Values from experiment

| formula | unit cell, measured |
|---|---|
| LuNiAl (P-62m, ZrNiAl type) | a = 6.906 Å, c = 3.748 Å |
| BaYb2Se4 (CaFe2O4 type) | a = 12.6 Å, b = 14.87 Å, c = 4.13 Å |
| Zr4Re2O (Fd-3m, eta (filled Ti2Ni type)) | a = 12.35 Å |
| SmAu2In (Im-3m, α-Fe type) | a = 3.488 Å |
| NbSe2Cl2 (triclinic) | a = 6.538 Å, b = 7.261 Å, c = 6.35 Å |
| C60 (orthorhombic 2D polymer, polymerized at 2.5 GPa, 500 C) | a = 9.026 Å, b = 9.083 Å, c = 15.077 Å |
| Sr2ScO3CoP (powder) | a = 4.02 Å, c = 15.412 Å |
| CaFe4Sb12 (Im-3, filled skutterudite) | a = 9.162 Å |
| GaAs (F-43m, film, zincblende, low-temperature-grown, contains excess As precipitates) | a = 5.657 Å |
| KNO3 (orthorhombic) | a = 5.431 Å, b = 9.188 Å, c = 6.463 Å |
| PdMnF6 (R-3c, VF3 type) | a = 5 Å, c = 13.93 Å |
| K2Ca2Cu(SO4)4(H2O)2 (leightonite) | a = 11.67 Å, b = 16.52 Å, c = 7.492 Å |
| CuGa0.75In0.25S0.5Se1.5 (film, chalcopyrite, sphalerite subcell, spray-pyrolysed) | a = 5.7 Å |
| TiIr3 (Pm-3m, AuCu3 type) | a = 3.858 Å |
| Mg2Sn0.5Ti0.5O4 (Fd-3m, spinel) | a = 8.548 Å |
| Na2CuF4 | a = 3.26 Å, b = 9.35 Å, c = 5.6 Å |
| Pu3Co (orthorhombic) | a = 3.47 Å, b = 10.939 Å, c = 9.196 Å |
| SnO2 (orthorhombic) | a = 4.714 Å, b = 5.727 Å, c = 5.214 Å |
| Cu2HgSiS4 (orthorhombic) | a = 7.578 Å |
| WO3 (ε (monoclinic, P1c1), 230 K) | a = 5.278 Å, b = 5.162 Å, c = 7.675 Å |
| TaS2 (δ) | a = 3.34 Å, c = 35.94 Å |
| CrNbSi (P-62m, Fe2P type) | a = 6.597 Å, c = 3.354 Å |
| NbBr5 (orthorhombic) | a = 6.127 Å, c = 18.55 Å |
| Co2Yb (Fd-3m, C15 Cu2Mg type) | a = 7.06 Å |
| NaNbO3 (Pm-3m, phase I, cubic perovskite, approximate value) | a = 3.93 Å |
| WB (I41/amd, α, MoB type) | a = 3.115 Å, c = 16.93 Å |
| Mn3O4 (tetragonally distorted spinel, pseudo-cubic spinel cell, 298 K) | a = 8.15 Å, c = 9.44 Å |
| PuB (Fm-3m, B1 (rock salt)) | a = 4.905 Å |
| UOs3B2 (CeCo3B2-type superstructure, doubled a and c supercell) | a = 11.048 Å, c = 5.948 Å |
| Cs3Ti2Br9 (hexagonal) | a = 7.58 Å, c = 18.51 Å |
| Al2O3 (R-3c, sapphire) | a = 4.762 Å, c = 12.995 Å |
| (UO2)(MoO4)(H2O)4 (umohoite) | a = 6.38 Å, b = 7.5 Å, c = 14.3 Å |